Laboratory data

## CeClH2 (R-3m, for Ce-Cl)
Experimental results
bond length: 2.9 Å

## PrBa2Cu3O7 (orthorhombic, Ba-O(4) bond, for Ba-O)
Experimental results
bond length: 2.9 Å